Measured properties

## ZnSnP2 (with GaAs, GaAs's edge is higher)
Measured results
size of the valence band offset: 0.13 eV

## BaTiO3 (with SrTiO3)
Measured results
size of the valence band offset: 0 eV

## GaSe (amorphous Ge on cleaved surface, with Ge, Ge's edge is higher)
Measured results
size of the valence band offset: 0.83 eV

## ZnSe (Ge overlayer on cleaved ZnSe, with Ge, Ge's edge is higher)
Measured results
size of the valence band offset: 1.4 eV

## CdTe (average, CdTe(111) on GaAs(001), with GaAs)
Measured results
size of the valence band offset: 0.1 eV

## InP (with Ga0.47In0.53As, Ga0.47In0.53As's edge is higher, 300 K)
Measured results
size of the valence band offset: 0.4 eV

## CdSe (with Ge, Ge's edge is higher)
Measured results
size of the valence band offset: 1.3 eV

## InP (with Si, Si's edge is higher)
Measured results
size of the valence band offset: 0.57 eV

## InN (P63mc, (0001) face, wurtzite, with GaN)
Measured results
size of the valence band offset: 0.52 eV